Experimental results

- In0.498Ga0.502P (film, epitaxial, lattice matched to GaAs, Hall, 80 K): electron mobility (experimental) 8300 cm²/(V s)
- Ag2Te (β): electron mobility (experimental) 6000 cm²/(V s)
- Fe3O4 (film, 5.6e+21 carriers per cm³, effective, 40 nm patterned epitaxial film, slope at 30 T, Hall, 150 K): electron mobility (experimental) 0.023 cm²/(V s)
- Si (As-implanted layer, As concentration 1e20 cm-3, not fully activated, approximate, drift): electron mobility (experimental) 70 cm²/(V s)
- GaAs (2e+17 carriers per cm³, n-type, carriers given as doping level, 298 K): electron mobility (experimental) 4000 cm²/(V s)
- Ge (lattice (intrinsic) mobility): electron mobility (experimental) 3900 cm²/(V s)
- Si (film, 3.4e+16 carriers per cm³, n-type, silicon-on-sapphire film under 1 um, carrier density assumes uniform conduction, Hall): electron mobility (experimental) 400 cm²/(V s)
- LiNbO3 (reduced non-stoichiometric crystal, small-polaron hopping, along c, Hall, 500 K): electron mobility (experimental) 0.016 cm²/(V s)